Measured properties

Q: What bond length has been measured for Ca2Nd8(SiO4)6O2 (P63/m, powder, apatite, average in silicate tetrahedron, for Si-O, 298 K)?
A: 1.62 Å.

Task: give the experimental result for Cr(NH3)4F2ClO4 (I41md, cis isomer, for Cr-F).
Answer: bond length 1.89 Å

Task: give the experimental result for DyFeO3 (Pnma, shortest rare earth-O distance, for Dy-O).
Answer: bond length 2.256 Å

Task: give the experimental result for Ba3Al3P5 (R-3c, Ba1-P2 bond, longest of three, for Ba-P).
Answer: bond length 3.349 Å

Q: What bond length has been measured for FeZrF6 (cubic, average Zr-F, six-coordinate Zr, for Zr-F)?
A: 1.991 Å.

Task: give the experimental result for MnF2 (P42/mnm, rutile, two equal bonds of MX6 octahedron, for Mn-F).
Answer: bond length 2.104 Å

Q: What bond length has been measured for SiO2 (P42/mnm, stishovite, for Si-O)?
A: 1.79 Å.

Task: give the experimental result for LaH1.94 (for La-H).
Answer: bond length 2.45 Å

Q: What bond length has been measured for Bi2Mo3O12 (powder, ordered defect scheelite, Mo(2)-O(9) bond, for Mo-O)?
A: 1.75 Å.

Q: What bond length has been measured for Ca5Si2O7(CO3)2 (P21/c, tilleyite, shortest of several, Ca(4)-O(11), for Ca-O)?
A: 2.287 Å.

Task: give the experimental result for KFe2As2 (I4/mmm, ThCr2Si2 type, for Fe-As).
Answer: bond length 2.39 Å

Q: What bond length has been measured for La0.67Ba0.22Sr0.11Mn0.9Fe0.1O3 (Pnma, powder, orthorhombic perovskite, shortest of three distances, mixed Mn/Fe site, for Mn-O, 298 K)?
A: 1.85 Å.

Q: What bond length has been measured for Zr(IO3)4 (eight-coordinate Zr, antiprism, for Zr-O)?
A: 2.206 Å.

Q: What bond length has been measured for TiO2 (P42/mnm, rutile, 2 of 6 bonds, for Ti-O)?
A: 1.988 Å.

Task: give the experimental result for RbMnCl3(H2O)2 (β, O(I) site, for Mn-O).
Answer: bond length 2.202 Å

Task: give the experimental result for Ca2P4O12(H2O)4 (P21/c, mean distance, seven-coordinated Ca, for Ca-O).
Answer: bond length 2.4 Å

Q: What bond length has been measured for CuFeS2 (chalcopyrite, four equal bonds, for Cu-S)?
A: 2.32 Å.

Task: give the experimental result for La2CuO4 (in-plane oxygen, approximate, for Cu-O, in the basal plane).
Answer: bond length 1.9 Å

Task: give the experimental result for NaCl (face-centered cubic alkali halide, for Na-Cl).
Answer: bond length 2.81 Å

Q: What bond length has been measured for Al3Ge2NiY3 (P-62m, ordered Fe2P-type variant, for Y-Ni)?
A: 2.805 Å.

Q: What bond length has been measured for CaAu2Ge2 (I4/mmm, ThCr2Si2 type, for Au-Ge)?
A: 2.58 Å.

Task: give the experimental result for Be3P2 (Ia-3, Tl2O3 type, for Be-P).
Answer: bond length 2.16 Å

Q: What bond length has been measured for Pt (cF4, for Pt-Pt, 298 K)?
A: 2.774 Å.

Q: What bond length has been measured for Ru3Be17 (cI160, for Be-Be)?
A: 2.04 Å.